It takes 0.17 eV to lift an electron across the band gap of CoSb2.

Cs3Sb2Br9 has a 2.36 eV band gap.